{"formula": "Ca9B26O34(OH)24Cl4(H2O)13 (P1, pringleite, from cell)", "source": "measured", "density [g/cm³]": 2.11}
{"formula": "TiO1.20 (cubic, macroscopic density, quenched from 1000 C, vacancy-containing, 298 K)", "source": "measured", "density [g/cm³]": 4.803}
{"formula": "NbTe2 (hexagonal, 298 K)", "source": "measured", "density [g/cm³]": 7.6}
{"formula": "Nb3B2 (tetragonal, theoretical density from lattice)", "source": "measured", "density [g/cm³]": 7.95}
{"formula": "Ti3S4", "source": "measured", "density [g/cm³]": 3.75}
{"formula": "Ag3SbS3 (pyrargyrite, specific gravity of natural mineral)", "source": "measured", "density [g/cm³]": 5.8}
{"formula": "USiO4 (I41/amd, coffinite (zircon type), 298 K)", "source": "measured", "density [g/cm³]": 7.155}
{"formula": "Ti3Al (P63/mmc, D0_19)", "source": "measured", "density [g/cm³]": 4.1}
{"formula": "(NH4)4UF8 (C2/c)", "source": "measured", "density [g/cm³]": 2.982}
{"formula": "Nb3Al", "source": "measured", "density [g/cm³]": 7.29}
{"formula": "BeI2 (293 K)", "source": "measured", "density [g/cm³]": 4.2}
{"formula": "LiF", "source": "measured", "density [g/cm³]": 2.632}
{"formula": "KAlSi3O8 (microcline, 298 K)", "source": "measured", "density [g/cm³]": 2.558}
{"formula": "Ge", "source": "measured", "density [g/cm³]": 5.35}
{"formula": "NaBeSi3O7(OH) (C2/c, eudidymite, calculated from X-ray cell)", "source": "measured", "density [g/cm³]": 2.577}
{"formula": "Mn (293 K)", "source": "measured", "density [g/cm³]": 7.472}
{"formula": "Ca3V8O22(H2O)15 (sherwoodite, X-ray density from cell)", "source": "measured", "density [g/cm³]": 2.86}
{"formula": "Na4Al3Si3O12Cl (sodalite, printed as specific gravity)", "source": "measured", "density [g/cm³]": 2.3}
{"formula": "Gd3(BO3)2F3 (C2/c, X-ray density, 293 K)", "source": "measured", "density [g/cm³]": 6.628}
{"formula": "Co(IO3)2", "source": "measured", "density [g/cm³]": 4.93}
{"formula": "K3AsO4 (298 K)", "source": "measured", "density [g/cm³]": 2.8}
{"formula": "Na0.4Ca0.6Al1.6Si2.4O8 (plagioclase (labradorite))", "source": "measured", "density [g/cm³]": 2.7}
{"formula": "K4Ce(SO4)4(H2O)2 (298 K)", "source": "measured", "density [g/cm³]": 2.748}
{"formula": "NaAlSi3O8 (P-1, low albite, calculated from X-ray cell)", "source": "measured", "density [g/cm³]": 2.62}
{"formula": "WAl5 (δ, hexagonal)", "source": "measured", "density [g/cm³]": 5.71}
{"formula": "Y3Al5O12 (Ia-3d, garnet, doped with 1 at% Nd)", "source": "measured", "density [g/cm³]": 4.56}
{"formula": "BeB6", "source": "measured", "density [g/cm³]": 2.35}
{"formula": "(NH4)2Cr2O7 (monoclinic, 298 K)", "source": "measured", "density [g/cm³]": 2.155}
{"formula": "KY(SeO3)2 (Pnma, calculated from X-ray cell)", "source": "measured", "density [g/cm³]": 3.831}
{"formula": "B3N3H6 (tetragonal, calculated from lattice parameters, 115 K)", "source": "measured", "density [g/cm³]": 1.115}
{"formula": "C (carbolite I, hexagonal)", "source": "measured", "density [g/cm³]": 1.46}
{"formula": "Ar (solid, 83 K)", "source": "measured", "density [g/cm³]": 1.59}